Values from experiment

Task: give the experimental result for Sm2Fe17C2.2 (R-3m, Th2Zn17 type).
Answer: unit cell a = 8.75 Å, c = 12.57 Å